By experiment, one obtains for CaF2 (Fm-3m, fluorite, at MHz frequency) a static permittivity of 6.76.